Experimental results

compound	Pockels coefficient (experimental) [pm/V]
LiNbO3 (at 633 nm, r13, clamped and unclamped equal, absolute value, congruent, doped 1.5 mol% ZrO2)	7.8
LiNbO3 (at 633 nm, trigonal 3m, r51, clamped)	28
LiNbO3 (at 633 nm, r222 (r22), unclamped, absolute value, congruent doped with 0.25 mol% In, 298 K)	5.5
LiTaO3 (at 633 nm, trigonal 3m, r33, clamped (high frequency))	35.8
GaP (at 560 nm, r41)	1.07
GaAs (at 1060 nm, r41, clamped, derived from Raman efficiencies)	1.5
Bi12GeO20 (at 633 nm, r41, 298 K)	3.22
CdS (at 633 nm, r13, clamped, magnitude only)	1.1
NH4H2PO4 (r63, unclamped, 298 K)	8.5
GaAs (at 1150 nm, r41 (r123), unclamped, about 10 kHz)	1.43
LiNbO3 (at 633 nm, r13, unclamped (low frequency))	9.6
BaTiO3 (at 550 nm, r13, low frequency)	8